Experiment gives GeO2 (cI (high-temperature form)) a melting point of 1388 K.
Experiments find that P2O5 (orthorhombic) has a melting point of 843 K.
Experiments find that BeCl2 has a melting point of 678.15 K.
Experiments find that COF2 has a melting point of 161.89 K.
Experiments find that Ga2Se3 has a melting point of 1293 K.
Experiments find that H2 (solid) has a melting point of 13.7 K.
Experiments find that RbBr has a melting point of 966 K.
Experiments find that CuF2 has a melting point of 1129 K.
Experiment gives Tl a melting point of 576.75 K.
Experiments find that V3B2 (incongruent (peritectic)) has a melting point of 2173 K.
Experiment gives AgBr a melting point of 700 K.
Experiments find that Cu has a melting point of 1364 K.
Experiments find that KHSO4 has a melting point of 481 K.
Experiments find that La2S3 has a melting point of 2400 K.
Experiment gives Tc (hcp) a melting point of 2451 K.
Experiments find that Al5.1Li3Cu (icosahedral quasicrystal, incongruent, peritectic, approximate) has a melting point of 884 K.
Experiments find that Cu2CdGeTe4 has a melting point of 805 K.
Experiments find that S (α (orthorhombic, S8 rings), rapid heating, avoiding transformation to monoclinic form) has a melting point of 385 K.
Experiment gives ZnS (P63mc, α, wurtzite) a melting point of 2196 K.
Experiment gives Ti a melting point of 1946 K.
Experiment gives NbTe (cubic, column does not distinguish melting from decomposition) a melting point of 1922 K.
Experiments find that CuTlSe2 has a melting point of 680 K.
Experiment gives AgGaGeS4 a melting point of 1136 K.
Experiment gives Ti3O5 (β) a melting point of 2047 K.